Laboratory data

K7Nb(SO4)6 (R-3) was studied experimentally, and its unit cell equals a = 15.106 Å, c = 9.254 Å. As measured, GeBi6Te10 (trigonal) is found to have a unit cell of a = 4.357 Å, c = 101.911 Å. XeF4 (monoclinic) was studied experimentally, and its unit cell equals c = 5.79 Å. As measured, CuFeS1.8 (powder, γ-chalcopyrite, tetragonal) is found to have a unit cell of a = 10.598 Å, c = 5.38 Å. As measured, Mn3GaC (Pm-3m, cubic perovskite) is found to have a unit cell of a = 3.898 Å. As measured, Na2MgVF7 (orthorhombic weberite) is found to have a unit cell of a = 7.24 Å, b = 10.3 Å, c = 7.45 Å. As measured, NaNO2 (III, 299 K) is found to have a unit cell of a = 3.56 Å, b = 5.563 Å, c = 5.384 Å. As measured, KZnF3 is found to have a unit cell of a = 4.05 Å. BiFeO3 (film, triclinic, pseudocubic cell, strained epitaxial film on (120) SrTiO3) was studied experimentally, and its unit cell equals a = 3.955 Å, b = 4.011 Å, c = 3.912 Å. As measured, RhAs2 (arsenopyrite, 298 K) is found to have a unit cell of a = 6.041 Å. As measured, PtSn2 (Fm-3m, fluorite type) is found to have a unit cell of a = 6.425 Å. As measured, Ca8Mn10(SiO4)3(Si3O10)3(OH)10(H2O)4 (orientite, Bbmm setting) is found to have a unit cell of a = 9.074 Å, b = 19.13 Å, c = 6.121 Å. CoP (orthorhombic) was studied experimentally, and its unit cell equals a = 5.59 Å, b = 5.07 Å, c = 3.27 Å. Bi2Sr2CaCu2O8 (2212) was studied experimentally, and its unit cell equals c = 30.8 Å. TiS (hexagonal NiAs superstructure, high-temperature form, annealed at 1000 C) was studied experimentally, and its unit cell equals a = 3.417 Å, c = 26.4 Å. Cs2NaYbCl6 (Fm-3m, cubic elpasolite, 10 K) was studied experimentally, and its unit cell equals a = 10.59 Å. LuNi4In (F-43m, MgCu4Sn type) was studied experimentally, and its unit cell equals a = 6.997 Å. MnZn3 (P63/mmc, ε', Ni3Sn type, hcp subcell, metastable quenched phase) was studied experimentally, and its unit cell equals a = 2.75 Å. Sm3Ba2Mn2Cu2O12 (I4/mmm, n = 4 Ruddlesden-Popper-derived, 298 K) was studied experimentally, and its unit cell equals a = 3.884 Å, c = 35.493 Å. Zr3GeO8 (I-42m) was studied experimentally, and its unit cell equals a = 5.005 Å, c = 10.55 Å. ReBe2 (P63/mmc, MgZn2 type) was studied experimentally, and its unit cell equals a = 4.354 Å, c = 7.101 Å. As measured, NiLi(PO3)3 is found to have a unit cell of a = 8.473 Å, b = 8.55 Å, c = 8.295 Å. As measured, TiSi is found to have a unit cell of c = 4.997 Å. YBa2Cu3O7 (film, epitaxial film on CeO2-buffered sapphire) was studied experimentally, and its unit cell equals a = 3.829 Å, c = 11.659 Å.